| compound | core-level binding energy [eV], measured |
|---|---|
| CeO2 (film, 3d5/2, highest component of multiplet, C 1s at 284.6 eV, for Ce) | 897.9 |
| PdCl2 (2p, referenced to C 1s 285.0 eV, for Cl) | 199.3 |
| Zr0.76Fe0.24 (amorphous, 3d doublet, spin-orbit splitting 2.4 eV, argon-sputtered meltspun ribbon, for Zr) | 178.6 |
| BaO (3d5/2, C 1s set at 284.9 eV, for Ba) | 778.7 |
| Mg (Mg 1s, metallic, for Mg) | 1303 |
| NbS1.6 (S 2p, C 1s = 285 eV reference, for S) | 162.1 |
| Na2SnO3 (3d5/2, for Sn) | 486.2 |
| Pr (3p1/2, for Pr) | 1337 |
| Au (4p3/2 (N3), for Au) | 545.4 |
| Te (4s, for Te) | 168 |
| Cu (3p1/2, for Cu) | 77.23 |
| K3Cr(NO)(CN)5 (1s, nitrosyl nitrogen, for N) | 400.7 |